Q: What Seebeck coefficient has been measured for Pb0.975K0.025Te0.70Se0.25S0.05 (7.7e+19 carriers per cm³, p-type, 298 K)?
A: 41.106 μV/K.

Task: give the experimental result for InGaZnO4 (amorphous, film, 7.7e+19 carriers per cm³, n-type, nominal target composition, film Zn content differs, 298 K).
Answer: Seebeck coefficient -53 μV/K

Q: What Seebeck coefficient has been measured for Sb2Te3 (film, 2.4e+18 carriers per cm³, p-type, grown by ALD at 80 °C, 298 K)?
A: 146 μV/K.

Task: give the experimental result for Zn (along c, 273 K).
Answer: Seebeck coefficient 0.8 μV/K